Measured properties

[measured] CaWO4 (tetragonal, Hill average of measured adiabatic single-crystal elastic constants, 293 K): transverse speed of sound = 2.5 km/s
[measured] Hf: transverse speed of sound = 2.1 km/s
[measured] Fe3C (298 K): transverse speed of sound = 3 km/s
[measured] H2O (P63/mmc, ice Ih, 253.15 K): transverse speed of sound = 2 km/s
[measured] Mg1.86Fe0.14SiO4 (olivine, displacement along [100], along [010]): transverse speed of sound = 4.9 km/s
[measured] Na (along [111], 210 K): transverse speed of sound = 1.6 km/s
[measured] Ca3Al2(SiO4)3 (Ia-3d, grossular garnet, isotropic average from elastic moduli, 1300 K): transverse speed of sound = 5.2 km/s
[measured] Mg0.75Fe0.36Al1.90O4 (Fd-3m, polycrystal, spinel, Hill average from single-crystal data): transverse speed of sound = 5 km/s
[measured] Mg1.8Fe0.2SiO4 (olivine, isotropic average, from elastic constants, 1000 K): transverse speed of sound = 4.6 km/s
[measured] GaSb (F-43m, zincblende, along [100]): transverse speed of sound = 2.8 km/s
[measured] MgO (293 K): transverse speed of sound = 5.8 km/s
[measured] Cu (annealed): transverse speed of sound = 2.3 km/s